Laboratory data

TiO2 (brookite, natural sample, along a, 298 to 898 K) by measurement -> linear thermal expansion coefficient 6.7 10⁻⁶/K
SiC (F-43m, β (3C), 1273 K) by measurement -> linear thermal expansion coefficient 5.8 10⁻⁶/K